Experimental results

## Sn (approximate value)
Lab-measured results
Debye temperature: 185 K

## Cu (zero-temperature value, extrapolated from 4 K, elastic)
Lab-measured results
Debye temperature: 344 K

## Ba6Y2Al4O15 (ceramic, elastic)
Lab-measured results
Debye temperature: 418 K

## Bi2Te3
Lab-measured results
Debye temperature: 155 K

## Ru (resistivity)
Lab-measured results
Debye temperature: 426 K

## Mo2BC (orthorhombic, counted per Mo atom only, calorimetric)
Lab-measured results
Debye temperature: 529 K

## LaS (Fm-3m, NaCl type, from specific heat at helium temperatures, calorimetric)
Lab-measured results
Debye temperature: 276 K

## MoB2 (low temperature, acoustic modes only convention, calorimetric)
Lab-measured results
Debye temperature: 534 K

## Si (referred to 0 K)
Lab-measured results
Debye temperature: 648 K

## HfB2
Lab-measured results
Debye temperature: 550 K

## Na (calorimetric)
Lab-measured results
Debye temperature: 157 K

## Os (low-temperature value)
Lab-measured results
Debye temperature: 500 K

## Ag (from sound velocities, elastic)
Lab-measured results
Debye temperature: 216 K

## H2 (solid, para-hydrogen, effective value at T near half the Debye temperature, calorimetric)
Lab-measured results
Debye temperature: 115 K

## Tl (Grüneisen-Bloch, from a third of the characteristic temperature up to it, resistivity)
Lab-measured results
Debye temperature: 140 K

## ThB6 (diffraction)
Lab-measured results
Debye temperature: 530 K